Measured properties

GaN (with Si3N4, Si3N4's edge is higher) was studied experimentally, and its size of the valence band offset equals 0.5 eV.
As measured, HfSiO4 (with Ga2O3, Ga2O3's edge is higher) is found to have a size of the valence band offset of 0.02 eV.
As measured, In0.5Al0.5P (with GaAs, GaAs's edge is higher) is found to have a size of the valence band offset of 0.62 eV.
As measured, CuInSe2 ((011) face, chalcopyrite, CdS deposited at room temperature, non-reactive interface, with CdS, 298 K) is found to have a size of the valence band offset of 0.8 eV.
As measured, ZnSe (with Ge) is found to have a size of the valence band offset of 1.52 eV.
Al2O3 (plasma oxidation of Al, with Al0.3Ga0.7N, Al0.3Ga0.7N's edge is higher) was studied experimentally, and its size of the valence band offset equals 0.8 eV.
As measured, Ge (average of experiments, uncertainty about 0.2 eV, with AlAs, Ge's edge is higher) is found to have a size of the valence band offset of 0.85 eV.
In0.52Al0.48As (low temperature, about 0 K, with InP, In0.52Al0.48As's edge is higher) was studied experimentally, and its size of the valence band offset equals 0.164 eV.
Ge (n-Ge on P-GaAs, with GaAs) was studied experimentally, and its size of the valence band offset equals 0.56 eV.
As measured, Ge ((110) face, with GaAs, Ge's edge is higher) is found to have a size of the valence band offset of 0.4 eV.
GaN (from Fe impurity level alignment, with AlN) was studied experimentally, and its size of the valence band offset equals 0.5 eV.
ZrO2 (film, PLD film, with Ge, Ge's edge is higher) was studied experimentally, and its size of the valence band offset equals 3.36 eV.
As measured, GaAs (film, disordered GaInP2, with GaInP2, GaAs's edge is higher, 77 K) is found to have a size of the valence band offset of 0.35 eV.
InAs (film, strained InAs on AlSb, AlAs-like interface, with AlSb, AlSb's edge is higher) was studied experimentally, and its size of the valence band offset equals 0.22 eV.
As measured, Ga2O3 (gamma-Al2O3 by PLD, with Al2O3, Ga2O3's edge is higher) is found to have a size of the valence band offset of 0.5 eV.
Ga0.5In0.5P (with GaAs, GaAs's edge is higher) was studied experimentally, and its size of the valence band offset equals 0.3 eV.
ZnSe (amorphous Si on cleaved ZnSe, with Si) was studied experimentally, and its size of the valence band offset equals 1.25 eV.
As measured, GaAs (p-GaAs/undoped AlGaAs/p-GaAs double heterostructure, zero bias, with Al0.38Ga0.62As, GaAs's edge is higher) is found to have a size of the valence band offset of 0.19 eV.
As measured, Si3N4 ((0001) face, type II alignment, on GaN (0001), with GaN, Si3N4's edge is higher) is found to have a size of the valence band offset of 0.4 eV.
ZnSe ((110) face, ZnSe grown on GaAs, with GaAs, GaAs's edge is higher) was studied experimentally, and its size of the valence band offset equals 0.94 eV.
GaN (with InN, along [0001]) was studied experimentally, and its size of the valence band offset equals 0.7 eV.
As measured, GaAs (film, (001) face, AlAs-GaAs(001) growth sequence, no interlayer, with AlAs, GaAs's edge is higher) is found to have a size of the valence band offset of 0.42 eV.
As measured, InAs (with GaSb) is found to have a size of the valence band offset of 0.46 eV.
InAs (with GaAs) was studied experimentally, and its size of the valence band offset equals 0.17 eV.
ZnO (with CuGa0.38In0.62Se2, CuGa0.38In0.62Se2's edge is higher) was studied experimentally, and its size of the valence band offset equals 2.3 eV.
CdTe (with Ge) was studied experimentally, and its size of the valence band offset equals 0.85 eV.
ZnO (film, with Cu2O) was studied experimentally, and its size of the valence band offset equals 2.17 eV.
CdS (with Ge, Ge's edge is higher) was studied experimentally, and its size of the valence band offset equals 1.75 eV.
As measured, InSb ((110) face, amorphous Ge overlayer, with Ge) is found to have a size of the valence band offset of 0 eV.
As measured, GaAs (GaAs layer deposited on Si, strain state unknown, with Si) is found to have a size of the valence band offset of 0.05 eV.
As measured, Ge (film, (110) face, Ge on GaAs (110) (1x1), 14 A Ge, with GaAs, Ge's edge is higher) is found to have a size of the valence band offset of 0.57 eV.